Task: give the experimental result for LiFePO4 (Pnma, olivine, to O(2) site, for Fe-O).
Answer: bond length 2.108 Å

Q: What bond length has been measured for B2MgNi2.5 (P6222, for Ni-B)?
A: 2.04 Å.

Task: give the experimental result for SrCo2P2 (I4/mmm, ThCr2Si2 type, for Co-P).
Answer: bond length 2.24 Å

Task: give the experimental result for TaSe3 (Se(5)-Se(6) pair, for Se-Se).
Answer: bond length 2.5 Å

Task: give the experimental result for KMgF3 (mean metal-anion distance, for Mg-F).
Answer: bond length 1.986 Å

Q: What bond length has been measured for NaBH4 (Fm-3m, face-centred cubic, for Na-B)?
A: 3.06 Å.

Q: What bond length has been measured for Au (for Au-Au)?
A: 2.877 Å.

Q: What bond length has been measured for HgCrO4(H2O)0.5 (C2/c, monoclinic, for O-H)?
A: 0.945 Å.

Q: What bond length has been measured for Hg2.9SbF6 (within Hg chain, for Hg-Hg)?
A: 2.64 Å.

Q: What bond length has been measured for BAs (F-43m, zincblende, for B-As)?
A: 2.07 Å.

Task: give the experimental result for LaSrAlO4 (average over AlO6 octahedron, for Al-O).
Answer: bond length 1.92 Å

Q: What bond length has been measured for Ge (monolayer, germanene, honeycomb surface layer on Ge2Pt nanocrystals, proposed to be germanene, for Ge-Ge)?
A: 2.5 Å.

Task: give the experimental result for LaMo6S8 (R-3, rhombohedral, shortest distance from M atom in site 1, for La-S).
Answer: bond length 2.827 Å

Q: What bond length has been measured for InN (wurtzite, for In-N)?
A: 2.13 Å.

Q: What bond length has been measured for SrAg2Si2 (I4/mmm, ThCr2Si2 type, for Ag-Si)?
A: 2.63 Å.

Q: What bond length has been measured for (NbSe4)10I3 (P4/mcc, tetragonal, shortest of several Nb-Se distances, for Nb-Se)?
A: 2.591 Å.

Q: What bond length has been measured for BaSO4 (before heating, for S-O)?
A: 1.475 Å.

Q: What bond length has been measured for PtTe2 (P-3m1, CdI2 type, for Pt-Te)?
A: 2.66 Å.

Q: What bond length has been measured for NiSb2 (four of the six metal-anion bonds, for Ni-Sb, 298 K)?
A: 2.55 Å.

Q: What bond length has been measured for BaTiO3 (Ti at the centre of the oxygen octahedron, for Ti-O)?
A: 2.005 Å.

Q: What bond length has been measured for Nb2O5 (Pbam, T (orthorhombic), shortest Nb-O distance, at Nb(4) site, for Nb-O, 298 K)?
A: 1.77 Å.

Task: give the experimental result for HgSb4S8 (livingstonite, shortest bond at Sb(III) site, for Sb-S).
Answer: bond length 2.47 Å

Task: give the experimental result for Hg2Cl2 (for Hg-Cl).
Answer: bond length 2.43 Å

Q: What bond length has been measured for TiSi2 (Fddd, C54, between adjacent layers, for Si-Si)?
A: 2.54 Å.

Q: What bond length has been measured for Sr1.9Eu0.1Si5N8 (Pmn21, mean, Si2 site, for Si-N)?
A: 1.745 Å.

Task: give the experimental result for LiVS2 (for V-S).
Answer: bond length 2.43 Å

Q: What bond length has been measured for Cu2Ca2Si3O10(H2O)2 (kinnoite, Cu(1) square pyramidal site, four short bonds, for Cu-O)?
A: 1.94 Å.

Q: What bond length has been measured for YB4 (P4/mbm, UB4 type, shortest Y-B, for Y-B)?
A: 2.729 Å.

Task: give the experimental result for Ta4SiTe4 (Pbam, shortest of several, for Ta-Si).
Answer: bond length 2.577 Å

Q: What bond length has been measured for Ag3BO3 (R32, for B-O)?
A: 1.363 Å.

Task: give the experimental result for BaMnFeF7 (P21/c, mean of 12-coordination, for Ba-F).
Answer: bond length 2.91 Å

Q: What bond length has been measured for BaSe3 (P-421m, powder, BaS3 type, for Se-Se)?
A: 2.35 Å.